Measured properties

Na2CO3(H2O)7 (rhombic pseudohexagonal, 298 K) by measurement -> heat capacity 432 J/(mol K)
Na3AlF6 (cryolite, 289 to 328 K) by measurement -> heat capacity 222 J/(mol K)
Ga (α) by measurement -> heat capacity 26 J/(mol K)
MnO (Fm-3m, manganosite, 298 K) by measurement -> heat capacity 44 J/(mol K)
CaCO3 (R-3c, calcite) by measurement -> heat capacity 86 J/(mol K)
ZnO (mean over 0-100 C, 273 to 373 K) by measurement -> heat capacity 43 J/(mol K)
B (amorphous, 298 K) by measurement -> heat capacity 12 J/(mol K)
LiNbO3 (R3c) by measurement -> heat capacity 93 J/(mol K)
AsS (β, 298.15 K) by measurement -> heat capacity 47 J/(mol K)
CaMgSiO4 (monticellite, 298.15 K) by measurement -> heat capacity 123 J/(mol K)
Si (mean over range, 273 to 373 K) by measurement -> heat capacity 21 J/(mol K)
Ta (mean over range, 273 to 373 K) by measurement -> heat capacity 26 J/(mol K)
CaSiO3 (298 K) by measurement -> heat capacity 85 J/(mol K)
Cr2AlC (ceramic, 298 K) by measurement -> heat capacity 84 J/(mol K)
Ga (solid) by measurement -> heat capacity 26 J/(mol K)
Ta (at STP) by measurement -> heat capacity 26 J/(mol K)
Dy (300 K) by measurement -> heat capacity 27 J/(mol K)
Sr by measurement -> heat capacity 26 J/(mol K)
MnSiO3 (298 K) by measurement -> heat capacity 86 J/(mol K)
CaSO4(H2O)0.5 (298 K) by measurement -> heat capacity 118 J/(mol K)
TlCl by measurement -> heat capacity 53 J/(mol K)
ZnCl2 by measurement -> heat capacity 78 J/(mol K)
Si (300 K) by measurement -> heat capacity 20 J/(mol K)
NH4NO3 (solid, 298 K) by measurement -> heat capacity 139 J/(mol K)